{"formula": "SnI2 (298 K)", "source": "lab-measured", "formation enthalpy [kcal/mol]": -34.3}
{"formula": "CaMg(CO3)2 (dolomite, 298 K)", "source": "lab-measured", "formation enthalpy [kcal/mol]": -557.6}